Laboratory data

composition	formation enthalpy (experimental) [kJ/mol]
MnI2 (P-3m1, 298 K)	-266.1
NH4I (298 K)	-201
BaO2 (298 K)	-634
SeCl4 (monoclinic)	-191
SiO2 (298 K)	-871.5
MgO (cubic, 298 K)	-601.6
MnS2 (cubic, 298 K)	-245
CaMgSi2O6 (C2/c, 298 K)	-3203
MnCl2 (298 K)	-482
HgBr2	-170.71
SbI3 (298 K)	-98
BaH2	-171
FeSi (298 K)	-73.9
ThC (Fm-3m, NaCl type)	-125
Ta2O5	-2031.8
Ba3N2 (298 K)	-341
AgNO2 (298.15 K)	-44.4
K2PtCl4 (298 K)	-1068
Li2TiO3	-1670
Cr2O3 (298 K)	-1141
Hg2Cl2 (tetragonal)	-266
Ni3N (298 K)	0.81
UO3 (δ, ReO3 structure, 298 K)	-1213.5
C (fullerene C70, 298 K)	36.5